As measured, Re (4d3/2, for Re) is found to have a core-level binding energy of 273.7 eV.

As measured, NH4NO3 (solid, 1s, nitrate nitrogen, for N) is found to have a core-level binding energy of 405.7 eV.